[experimental] MnSiO3 (rhodonite, 298 K): formation enthalpy = -1265 kJ/mol
[experimental] Ca2B2O5 (α, 298 K): formation enthalpy = -2722.9 kJ/mol
[experimental] Li2SiO3 (298.15 K): formation enthalpy = -1649.5 kJ/mol
[experimental] FeCl3 (hexagonal, 298 K): formation enthalpy = -399.3 kJ/mol
[experimental] Ge3N4 (298 K): formation enthalpy = -65.3 kJ/mol
[experimental] CdS (P63mc, wurtzite, 298 K): formation enthalpy = -149.4 kJ/mol
[experimental] Al2TiO5 (rhomb, 298 K): formation enthalpy = -2607.1 kJ/mol
[experimental] CsCl (298 K): formation enthalpy = -438 kJ/mol
[experimental] CoSe2 (298.15 K): formation enthalpy = -118.4 kJ/mol
[experimental] VI2 (298 K): formation enthalpy = -263.59 kJ/mol
[experimental] RbH (Fm-3m, rock salt, 298 K): formation enthalpy = -59 kJ/mol
[experimental] NaBF4 (298 K): formation enthalpy = -1843.5 kJ/mol
[experimental] Li2BeCl4 (298 K): formation enthalpy = -1320 kJ/mol
[experimental] Al2O3 (R-3c, Cr2O3 type, 298 K): formation enthalpy = -1674 kJ/mol
[experimental] AlO(OH) (boehmite, 298 K): formation enthalpy = -983.6 kJ/mol
[experimental] CaF2 (Fm-3m, fluorite, 298.15 K): formation enthalpy = -1228 kJ/mol
[experimental] VI2 (298.15 K): formation enthalpy = -256.1 kJ/mol
[experimental] Cr2O3 (R-3c, trigonal, 298 K): formation enthalpy = -1140 kJ/mol
[experimental] CaAl2Si2O8 (hexagonal, 298.15 K): formation enthalpy = -4222.6 kJ/mol
[experimental] SnI2 (298 K): formation enthalpy = -152.1 kJ/mol
[experimental] Al2O3 (γ, 298 K): formation enthalpy = -1657.3 kJ/mol
[experimental] NH4F (solid, 298 K): formation enthalpy = -464 kJ/mol
[experimental] HgO (montroydite, 298.15 K): formation enthalpy = -90.79 kJ/mol
[experimental] AlI3 (298 K): formation enthalpy = -310.2 kJ/mol